Values from experiment

[lab-measured] Fe0.11Co0.30Ni0.20Rh0.07Ir0.32Zr2 (I4/mcm, CuAl2 type): superconducting temperature = 6.7 K
[lab-measured] Nb0.666Zr0.334 (alloy given as 33 wt% Zr): superconducting temperature = 11.5 K
[lab-measured] NbSe2 (monolayer): superconducting temperature = 3.1 K
[lab-measured] Ti0.84Mo0.16 (disordered solid solution): superconducting temperature = 4.2 K
[lab-measured] Nb3Rh0.98Au0.02 (Pm-3n, Cr3Si type): superconducting temperature = 2.53 K
[lab-measured] Bi2Pb0.3Sr2Ca2Cu2.8Co0.2O10.2434 (ceramic, Bi-2223, orthorhombic, nominal composition, sample 52% Bi-2223 with Bi-2212, sintered at 830 C): superconducting temperature = 113 K
[lab-measured] Pb (crystalline): superconducting temperature = 7.2 K
[lab-measured] Be (film, thin film, approximate, depends on deposition temperature): superconducting temperature = 6 K
[lab-measured] Al5Nb24V5Zr26Ti40 (Im-3m, polycrystal, bcc, arc-melted, nominal composition): superconducting temperature = 5.36 K
[lab-measured] Ga (Cmce, orthorhombic): superconducting temperature = 1.078 K
[lab-measured] Al (film, 4.2 nm thick film, enhanced over bulk; approximate): superconducting temperature = 2.7 K
[lab-measured] Tl2Ba2CuO6 (powder, optimally doped): superconducting temperature = 85 K